Reported measurements

MgWO4 (monoclinic) by measurement -> density 6.89 g/cm³
Tb2GeSe5 (α, tetragonal) by measurement -> density 6.5 g/cm³
Al by measurement -> density 2.68 g/cm³
Gd (given as specific gravity) by measurement -> density 7.95 g/cm³
LiCl (given as specific gravity) by measurement -> density 2.07 g/cm³
TiNb2O7 (monoclinic) by measurement -> density 4.34 g/cm³
Zr(SO4)2(H2O) (P21/c, α, X-ray density) by measurement -> density 2.82 g/cm³
PuBe13 (Fm-3c, NaZn13 type, X-ray density) by measurement -> density 4.35 g/cm³
C (graphite, ideal crystal) by measurement -> density 2.266 g/cm³
Yb(OH)3 by measurement -> density 6.46 g/cm³
TiAl (P4/mmm, L1_0) by measurement -> density 3.8 g/cm³
CaTiO3 (Pnma, perovskite, orthorhombic) by measurement -> density 4.01 g/cm³